Experimental results

Gd3Ga5O12 | measured | unit cell a = 12.38 Å
U2Mo (γ (tetragonal), small subcell, not full ordered cell) | measured | unit cell a = 3.43 Å, c = 3.28 Å